compound, source, refractive index
"Al(OH)3 (at 589 nm, I, least principal value)", lab-measured, 1.566
"CaS2O3(H2O)6 (at 589 nm, middle principal value, 298 K)", lab-measured, 1.56
"Ca4Al2Fe2O10 (at 589 nm, greatest principal value)", lab-measured, 2.04
"TiO2 (P42/mnm, at 4300 nm, rutile)", lab-measured, 2.45
"KFe3(SO4)2(OH)6 (at 589 nm, jarosite, in the basal plane)", lab-measured, 1.817
"MnO (at 671 nm, manganosite)", lab-measured, 2.16
"KH2PO4 (at 1500 nm, in air, in the basal plane)", lab-measured, 1.48
"Mg7Si8O22(OH)2 (at 589 nm, anthophyllite, middle principal value)", lab-measured, 1.59
"Fe2Si4O10(OH)2 (C2/m, at 589 nm, ferripyrophyllite, greatest principal value)", lab-measured, 1.686
"C0.70H0.27 (amorphous, film, at 633 nm, hydrogenated amorphous carbon, PECVD above 500 C, low ion energy, sp2 rich; composition in atomic fractions, 3% unassigned)", lab-measured, 2
"Ca(OH)2 (at 589 nm, in the basal plane)", lab-measured, 1.574
"GaSe (at 1150 nm, in the basal plane)", lab-measured, 2.899